Researchers measured CaCO3 (P63/mmc, vaterite) and found that its density is 2.645 g/cm³.